Laboratory data

composition & method & density [g/cm³] \\
\hline
Sb (rhombohedral, native mineral) & experiment & 6.7 \\
Co2P (Pnma, C23) & experiment & 7.5 \\
NiS & experiment & 5.4 \\
CaZrSi3O9(H2O)3 (R32, calciohilairite, calculated from X-ray cell) & experiment & 2.74 \\
MnSiO3 (rhodonite, natural crystals, may contain Ca) & experiment & 3.67 \\
KMg(SO4)Cl(H2O)3 (kainite, monoclinic, specific gravity of mineral) & experiment & 2.15 \\
CrY2S4 (orthorhombic) & experiment & 4.03 \\
Na2Hg3S4(H2O)2 (orthorhombic, calculated from X-ray cell) & experiment & 5.22 \\
Ba(OH)2(H2O) (powder, relative density) & experiment & 3.743 \\
CsSmGeSe4 (orthorhombic) & experiment & 5.134 \\
Gd2O3 (291 K) & experiment & 7.407 \\
Mn3O4 (I41/amd, hausmannite) & experiment & 4.84 \\